{"formula": "Co2N (TiCu3 family, orthorhombic)", "source": "experimental", "unit cell": "a = 5.68 Å"}
{"formula": "Co2Ta4PdSe12", "source": "experimental", "unit cell": "a = 12.951 Å, b = 3.413 Å, c = 19.277 Å"}
{"formula": "MnSb (pyrrhotite type)", "source": "experimental", "unit cell": "a = 4.13 Å, c = 5.79 Å"}
{"formula": "Pd3Ag2S (P4332, coldwellite, cubic)", "source": "experimental", "unit cell": "a = 7.247 Å"}
{"formula": "Al4.20Fe0.30Si1.50O9.74 (mullite type)", "source": "experimental", "unit cell": "a = 7.569 Å, b = 7.716 Å, c = 2.895 Å"}
{"formula": "TiO2 (tetragonal)", "source": "experimental", "unit cell": "a = 4.58 Å, c = 2.98 Å"}
{"formula": "Mg17Al12", "source": "experimental", "unit cell": "a = 10.54 Å"}
{"formula": "Y(OH)2Cl (2s orthorhombic Ln(OH)2Cl type)", "source": "experimental", "unit cell": "a = 6.21 Å"}
{"formula": "K (Im-3m, bcc, 298 K)", "source": "experimental", "unit cell": "a = 5.344 Å"}
{"formula": "Bi2Te3 (rhombohedral)", "source": "experimental", "unit cell": "c = 30.5 Å"}
{"formula": "Na2Mn5FeAl(PO4)6 (bobfergusonite, monoclinic)", "source": "experimental", "unit cell": "c = 11.038 Å"}
{"formula": "Zr0.72Y0.28O1.862 (cubic)", "source": "experimental", "unit cell": "a = 5.16 Å"}
{"formula": "Pb5SnO8 (P42/m)", "source": "experimental", "unit cell": "a = 8.77 Å, c = 6.43 Å"}
{"formula": "ErVB4 (YCrB4 type, 298 K)", "source": "experimental", "unit cell": "a = 5.979 Å"}
{"formula": "Rh3Pb2Se2 (hexagonal setting)", "source": "experimental", "unit cell": "a = 5.8 Å, c = 13.92 Å"}
{"formula": "CaAl3(PO4)(PO3OH)(OH)6 (crandallite, hexagonal axes)", "source": "experimental", "unit cell": "c = 16.216 Å"}
{"formula": "PrNiO3 (orthorhombic, bulk)", "source": "experimental", "unit cell": "a = 5.42 Å, b = 5.38 Å, c = 7.63 Å"}
{"formula": "NaAlSi2O6(H2O) (S6_1)", "source": "experimental", "unit cell": "a = 13.68 Å"}
{"formula": "Bi2Nd2Ti3O12 (I4/mmm, Aurivillius)", "source": "experimental", "unit cell": "a = 3.806 Å, c = 32.765 Å"}
{"formula": "Sn24P19.3Cl0.25I7.75 (clathrate-I)", "source": "experimental", "unit cell": "a = 10.948 Å"}
{"formula": "K2CaFe(NO2)6 (J2_1 or related type, cubic)", "source": "experimental", "unit cell": "a = 10.21 Å"}
{"formula": "TlBiS2 (R-3m)", "source": "experimental", "unit cell": "a = 4.1 Å, c = 21.9 Å"}
{"formula": "PrCo4B", "source": "experimental", "unit cell": "a = 5.114 Å, c = 6.88 Å"}
{"formula": "Cd0.9In0.1Cr2Se4 (Fd-3m, film, spinel)", "source": "experimental", "unit cell": "a = 10.75 Å"}